Q: What vacancy migration energy has been measured for LiF (Fm-3m, rock salt, for Li)?
A: 0.7 eV.

Task: give the experimental result for Ge (p-type, electron irradiated, 80 to 140 K).
Answer: vacancy migration energy 0.1 eV

Q: What vacancy migration energy has been measured for Si (doubly negative vacancy)?
A: 0.17 eV.

Q: What vacancy migration energy has been measured for CsCl (Pm-3m, CsCl structure, for Cs)?
A: 0.62 eV.

Q: What vacancy migration energy has been measured for Mo (Im-3m, bcc, deduced from annealing stage III after irradiation)?
A: 1.3 eV.

Task: give the experimental result for Cu2O (high temperature, from self-diffusion divided by vacancy concentration, for Cu).
Answer: vacancy migration energy 0.52 eV

Q: What vacancy migration energy has been measured for NaBr (for Na, 763 to 1003 K)?
A: 0.8 eV.

Q: What vacancy migration energy has been measured for TlCl (for Cl, 553 to 673 K)?
A: 0.1 eV.